Experimental results

TiO2 (P42/mnm, rutile, along c, 366 K) | measured | thermal conductivity 8.31 W/(m K)
Si3N4 (ceramic, post-sintered reaction-bonded, Y2O3 + MgSiN2 additives, 0.4 wt% Al, 298 K) | measured | thermal conductivity 58 W/(m K)
Ag6Ge10P12 (approximate, described as mainly lattice part, 300 K) | measured | thermal conductivity 1.2 W/(m K)
KI (polycrystal, pressed compact, 273 K) | measured | thermal conductivity 3.06 W/(m K)
BaTiO3 (400 K) | measured | thermal conductivity 3.01 W/(m K)
Ti2AlN (lattice part, sample with RRR 8.5, 298 K) | measured | thermal conductivity 31 W/(m K)
BeO (ceramic, ceramic of density 2.80 g/cm3, 573 K) | measured | thermal conductivity 83.74 W/(m K)
SiC (300 K) | measured | thermal conductivity 210 W/(m K)
B4C (rhombohedral) | measured | thermal conductivity 27.63 W/(m K)
Mo (1200 K) | measured | thermal conductivity 105 W/(m K)
PbTe0.847Se0.15I0.003 (Fm-3m, 1.5e+19 carriers per cm³, rock-salt, lattice part, n-type, iodine-doped, 298 K) | measured | thermal conductivity 2.13 W/(m K)
LiMgPO4 (ceramic, glass-free tape sintered at 950 C) | measured | thermal conductivity 7.1 W/(m K)
SiC (ceramic, sintered SiC, 0% apparent porosity, 1473 K) | measured | thermal conductivity 35 W/(m K)
Lu3Al5O12 (Ia-3d, garnet) | measured | thermal conductivity 9.6 W/(m K)
SiO2 (α-quartz, from thermal diffusivity, density and heat capacity, along a) | measured | thermal conductivity 6.47 W/(m K)
PbS (polycrystal, galena, 298 K) | measured | thermal conductivity 2.28 W/(m K)